## BN (amorphous, film, non-crystalline CVD film from decaborane and ammonia)
Experimental results
optical gap: 5.9 eV

## Zr0.8Y0.2O1.9 (film, direct allowed transition fit; aerosol-assisted CVD film, Tauc plot)
Experimental results
optical gap: 6.0 eV

## Si0.8N0.2 (amorphous, film, hydrogenated, optical absorption)
Experimental results
optical gap: 2.0 eV

## CuInSe2
Experimental results
optical gap: 0.9 eV

## Bi2O3 (film, direct Tauc plot; sputtered at 60 W, annealed at 300 C in air, 582.5 nm thick, Tauc plot)
Experimental results
optical gap: 3.1 eV

## ZnO (P63mc, film, wurtzite, Cu-doped, spray pyrolysis, direct, Tauc plot)
Experimental results
optical gap: 3.3 eV

## Bi2S3 (film, RF sputtered, deposited at 300 C)
Experimental results
optical gap: 1.2 eV

## SnS2 (film, hexagonal)
Experimental results
optical gap: 2.4 eV

## C (amorphous, film, diamond-like amorphous carbon, amorphous diamond film deposited with ArF excimer laser)
Experimental results
optical gap: 2.6 eV

## ZnO (film, doped with 0.7% Eu)
Experimental results
optical gap: 3.2 eV

## SnO2 (film, spray-deposited, undoped)
Experimental results
optical gap: 3.7 eV

## Fe2TiO5 (powder, heat-treated at 1100 °C for 2 h, UV-Vis absorption cut-off)
Experimental results
optical gap: 1.7 eV